Measured properties

Task: give the experimental result for Al2O3 (ceramic, 3-7% porosity).
Answer: Young's modulus 365 GPa

Q: What Young's modulus has been measured for Pd (Fm-3m, A1)?
A: 121.21 GPa.

Task: give the experimental result for Ni (approximate, sample dependent).
Answer: Young's modulus 207 GPa

Task: give the experimental result for Mg (maximum over crystal directions, 298 K).
Answer: Young's modulus 50.6 GPa

Q: What Young's modulus has been measured for Ti0.834Nb0.145Al0.021N (film, arc-deposited coating under residual compressive stress, 298 K)?
A: 402 GPa.

Q: What Young's modulus has been measured for TiB?
A: 371 GPa.

Task: give the experimental result for LiF (Fm-3m, polycrystal, NaCl structure, Voigt-Reuss-Hill average of single-crystal constants, 298 K).
Answer: Young's modulus 118.64 GPa

Q: What Young's modulus has been measured for Si3N4 (ceramic, hot-pressed, density 3.31 g/cm3)?
A: 311 GPa.